Values from experiment

## Sr2NiReO6 (I4/m, double perovskite)
Experimental results
Curie temperature: 18 K

## TbB2 (P6/mmm, polycrystal, AlB2 type)
Experimental results
Curie temperature: 151 K